Ca5Mg4(VO4)6 exhibits an energy gap of 2.59 eV.

What is the energy gap of AgMg? It has none, as it is a metal.